Values from experiment

By experiment, one obtains for MnIn2S3Se1 (Fd-3m, spinel, 298 K) a unit cell of a = 10.83 Å.

Measurements on Ba3ZnTa2O9 (ceramic, hexagonal ordered perovskite, sintered 1550 C for 2 h) yield a unit cell of a = 5.787 Å, c = 7.088 Å.

Measurements on UAl4 (oI20) yield a unit cell of a = 4.41 Å, b = 6.27 Å, c = 13.71 Å.

By experiment, one obtains for Ca0.96Na0.04Al1.96Si2.04O8 (anorthite, natural eucrite meteorite plagioclase, An95.6 Ab4.4, triclinic) a unit cell of a = 8.19 Å, b = 12.9 Å, c = 14.18 Å.

By experiment, one obtains for TlFe2Se2 (I4/mmm) a unit cell of a = 3.89 Å, c = 14 Å.

Measurements on Mg9B2O12(H2O)8 (wightmanite) yield a unit cell of a = 11.73 Å, b = 11.44 Å, c = 3.089 Å.

Measurements on La2Rh7 (P63/mmc, Ce2Ni7 type) yield a unit cell of a = 5.296 Å, c = 26.13 Å.

Measurements on Cr2MnO4 (Fd-3m, spinel) yield a unit cell of a = 8.44 Å.